compound & method & Debye temperature [K] \\
\hline
CsBr (Pm-3m, CsCl type, 298 K) & experiment & 151 \\